Al2O3 (R-3c, sapphire) by measurement -> elastic constant C24 23 GPa